How wide is the band gap in iodine? It's approximately 1.3 eV. Consider vanadium(III) iodide, which has a band gap of around 0.7 eV.